{"formula": "Tb0.6Dy0.4Al2 (4.2 K)", "source": "lab-measured", "saturation moment per atom [μB]": 2.93}
{"formula": "Fe3O4 (magnetite)", "source": "lab-measured", "saturation moment per atom [μB]": 0.583}
{"formula": "NiFeAlO4 (spinel, annealed sample, fields up to 9 kOe, temperatures down to 77 K)", "source": "lab-measured", "saturation moment per atom [μB]": 0.0914}
{"formula": "Co (extrapolated to 0 K)", "source": "lab-measured", "saturation moment per atom [μB]": 1.715}
{"formula": "Au2MnZn (B2)", "source": "lab-measured", "saturation moment per atom [μB]": 1.15}
{"formula": "Ni0.961W0.039", "source": "lab-measured", "saturation moment per atom [μB]": 0.34}
{"formula": "Mg0.5Zn0.5Fe2O4", "source": "lab-measured", "saturation moment per atom [μB]": 0.7}
{"formula": "Ti2FeRu2Rh3B2 (P4/mbm, at 7 T, 5 K)", "source": "lab-measured", "saturation moment per atom [μB]": 0.22}